Reported measurements

formula & method & heat of adsorption [kJ/mol] \\
\hline
Pd ((110) face, initial heat, low coverage, for H2) & experiment & 102 \\